formula & method & transition pressure [kbar] \\
\hline
SmS (to golden intermediate-valence phase) & experiment & 6 \\